- Re (P63/mmc, hcp, heat of atomization at 298 K, 298 K): cohesive energy (measured) 792 kJ/mol
- Cs (standard atomisation enthalpy, 298 K): cohesive energy (measured) 78 kJ/mol
- P (white, atomisation enthalpy at 298 K, 298 K): cohesive energy (measured) 316.3 kJ/mol
- Ni (standard atomisation enthalpy): cohesive energy (measured) 430 kJ/mol